[experimental] Rh (film, at 700 nm, freshly evaporated mirror coating, 293 K): reflectance = 82 %